Experiment gives Fe80B20 (amorphous, approximate saturation induction, metallic glass ribbon, 298 K) a saturation magnetisation of 1.6 T.

Experiments find that Y2.0Tm1.0Fe4.0Ga1.0O12 (film, garnet, LPE film on {111} garnet substrate, 298 K) has a saturation magnetisation of 0.015 T.

Experiment gives Fe0.853Si0.147 (8 wt% Si) a saturation magnetisation of 1.7 T.

Experiments find that Fe0.942Si0.058 (silicon steel, 3 wt% Si, saturation flux density) has a saturation magnetisation of 2 T.

Experiments find that Fe0.50Ni0.50 (Fm-3m, γ (fcc), composition approximate) has a saturation magnetisation of 1.5 T.

Experiments find that MgFe2O4 (spinel, 293 K) has a saturation magnetisation of 0.14 T.

Experiment gives Eu0.8Yb0.2Y2Ga1Fe4O12 (Ia-3d, film, garnet, 4.3 um thick film) a saturation magnetisation of 0.019 T.

Experiments find that Fe (commercially pure iron, saturation flux density) has a saturation magnetisation of 2.2 T.

Experiment gives Sm0.55Tb0.45FeO3 (orthoferrite, weak net moment of canted antiferromagnet) a saturation magnetisation of 0.011 T.

Experiment gives Y2.86La0.14Fe3.75Ga1.25O12 (film, garnet) a saturation magnetisation of 0.015 T.

Experiments find that Co75Ni19P6 (film, electroless deposited recording film) has a saturation magnetisation of 1 T.

Experiment gives Y3Fe5O12 (garnet, 295 K) a saturation magnetisation of 0.18 T.

Experiment gives Co85B15 (amorphous, film, sputtered, 298 K) a saturation magnetisation of 1.4 T.

Experiment gives FeCo (Permendur, nominal 50% Co) a saturation magnetisation of 2.5 T.

Experiments find that Li0.5Fe2.5O4 (spinel, 0 K) has a saturation magnetisation of 0.42 T.

Experiments find that Fe3O4 (magnetite) has a saturation magnetisation of 0.6 T.

Experiment gives Ba2Zn2Fe12O22 (Y-type hexagonal ferrite (Zn2Y), 298 K) a saturation magnetisation of 0.28 T.

Experiment gives Yb2.6Pr0.4Fe4GaO12 (film) a saturation magnetisation of 0.028 T.

Experiments find that Fe81Ga19 (film, 110 nm nanocrystalline sputtered film on Si(100), compressively stressed) has a saturation magnetisation of 1.6 T.

Experiments find that Fe0.229Ni0.771 (78 wt% Ni, annealed and quenched, 298 K) has a saturation magnetisation of 1.1 T.

Experiment gives Fe0.72Al0.28 a saturation magnetisation of 0.8 T.

Experiment gives Fe2O3 (γ, maghemite, defect inverse spinel) a saturation magnetisation of 0.51 T.

Experiment gives Sm(Fe0.8Co0.2)12 (I4/mmm, film, ThMn12 type, epitaxial film) a saturation magnetisation of 1.8 T.

Experiment gives Y2Fe17 (298 K) a saturation magnetisation of 0.6 T.